Laboratory data

| formula | unit cell, experimental |
|---|---|
| In0.53Ga0.47As (F-43m, zinc blende, on InP) | a = 5.87 Å |
| Co3AlC0.6 (cubic, fcc metal sublattice with interstitial C) | a = 3.7 Å |
| PbSnBi4S8 (orthorhombic) | a = 21.78 Å, b = 7.52 Å, c = 4.2 Å |
| Ge2Sb2Te5 (P-3m1, film, hexagonal layered) | a = 4.2 Å |
| Mg0.85Sn0.15 (fcc, metastable, splat-cooled, nominal alloy composition, 298 K) | a = 4.52 Å |
| SrHg8 (SrHg8 type) | a = 13.33 Å, b = 4.91 Å, c = 26.45 Å |
| LaZn5 (P6/mmm, D2d) | a = 5.44 Å, c = 4.24 Å |
| NbS2Cl2 (NbS2Cl2 type, monoclinic, C2/m cell) | a = 6.27 Å |
| ZnGa2Te4 (low-temperature tetragonal, annealed at 320 C for 300 h) | a = 5.94 Å, c = 11.87 Å |
| V2O3F (P42/mnm, rutile) | a = 4.57 Å, c = 2.94 Å |
| RbPO3 (room-temperature form) | a = 12.12 Å, b = 4.23 Å, c = 6.48 Å |
| Y4Ga4O12 (Ia-3d, garnet) | a = 12.3 Å |
| K2MnF6 (P63mc, hexagonal) | a = 5.67 Å |
| Na0.56WO3 (Pm-3m, cubic perovskite) | a = 3.83 Å |
| Mn3O4 (tetragonal spinel, pseudocubic spinel cell, 298 K) | c = 9.45 Å |
| TlSb5S8 (parapierrotite, synthetic) | a = 8.1 Å, b = 19.41 Å, c = 9.06 Å |